[measured] Rh (sublimation enthalpy at 298 K, 298 K): cohesive energy = 138 kcal/mol
[measured] Rb (atomisation enthalpy at 298 K, 298 K): cohesive energy = 20.51 kcal/mol
[measured] ThO2: cohesive energy = 516 kcal/mol
[measured] Cd (sublimation enthalpy at 298 K, 298 K): cohesive energy = 26.5 kcal/mol
[measured] Tl (hcp, enthalpy of atomization): cohesive energy = 43 kcal/mol
[measured] C (heat of vaporization to atoms): cohesive energy = 172 kcal/mol
[measured] Ag (Fm-3m, fcc): cohesive energy = 64 kcal/mol
[measured] Au (sublimation enthalpy at 25 °C, 298 K): cohesive energy = 90.5 kcal/mol
[measured] La: cohesive energy = 101.9 kcal/mol
[measured] Fe (298 K): cohesive energy = 94 kcal/mol
[measured] C (sublimation enthalpy at 25 C to monatomic gas, 298 K): cohesive energy = 170.5 kcal/mol
[measured] BeO (atomization energy per formula unit): cohesive energy = 281 kcal/mol